When Y3Al5O12 (at 1060 nm, Nd-doped laser crystal) is measured, the refractive index is 1.82. When Al (film, at 650 nm, vacuum-evaporated, 1961 high-purity film) is measured, the refractive index is 1.3. Researchers measured Tl3AsSe3 (at 11000 nm, in the basal plane) and found that its refractive index is 3.331. Researchers measured K2ZrF6 (at 589 nm, middle principal value) and found that its refractive index is 1.465. Researchers measured LaF3 (film, at 400 nm, polycrystalline film, average index) and found that its refractive index is 1.608. Researchers measured K2CrO4 (at 589 nm, tarapacaite, least principal value) and found that its refractive index is 1.687. When HgS (at 589 nm, α, in the basal plane, 298 K) is measured, the refractive index is 2.854. Researchers measured Si (low-frequency limit, 298 K) and found that its refractive index is 3.42. When Ba2NaNb5O15 (at 532 nm, along a) is measured, the refractive index is 2.373. When Ba2NaNb5O15 (at 633 nm, orthorhombic tungsten bronze, n_y, middle principal value) is measured, the refractive index is 2.324. When Be(OH)2 (at 589 nm, behoite (β, orthorhombic), least principal value) is measured, the refractive index is 1.533. When BaF2 (wavelength not clearly stated) is measured, the refractive index is 1.475. Researchers measured Cu (at 516.6 nm) and found that its refractive index is 1.12. When Na8Al6Si6O24Cl2 (at 589 nm, sodalite, approximate) is measured, the refractive index is 1.483. When K2(UO2)2(VO4)2(H2O)3 (at 589 nm, carnotite, single value) is measured, the refractive index is 1.93. Researchers measured Na2H2P2O7(H2O)6 (at 535 nm, least principal value) and found that its refractive index is 1.4623. When Li2B4O7 (at 589 nm, middle principal value) is measured, the refractive index is 1.612. When Pb2UO2SiO4(H2O) (at 589 nm, kasolite, middle principal value) is measured, the refractive index is 1.9. When Si (at 564 nm) is measured, the refractive index is 4.042. When Na2B5O8(OH)(H2O)2 (Pna21, at 589 nm, nasinite, greatest principal value) is measured, the refractive index is 1.524. When CoRhFeO4 (Fd-3m, ceramic, spinel, approximate, visible to near infrared) is measured, the refractive index is 3. When AlAs (F-43m, at 570 nm, zincblende, approximate, near band-gap wavelength) is measured, the refractive index is 3.2. When Fe2SiO4 (at 589 nm, fayalite, greatest principal value) is measured, the refractive index is 1.874. Researchers measured Al2O3 (amorphous, film) and found that its refractive index is 1.7.